Q: What monoclinic angle β has been measured for OsF5 (RhF5 type)?
A: 99.5 °.

Q: What monoclinic angle β has been measured for Nd4Al2O9?
A: 109.5 °.